According to lab measurements, MoC0.75 (Fm-3m, β-MoC1-x, fcc (B1), rapidly quenched) has a unit cell of a = 4.28 Å.
According to lab measurements, Ca8Al16Si24O80(H2O)24 (scolecite, nonstandard F1d1 cell setting) has a unit cell of b = 18.98 Å.
According to lab measurements, Ca2Sm8Si6O26 (apatite) has a unit cell of a = 9.44 Å, c = 6.93 Å.
In the laboratory, Mg1.86Fe0.14SiS4 (orthorhombic) shows a unit cell of a = 12.68 Å, b = 7.41 Å, c = 5.91 Å.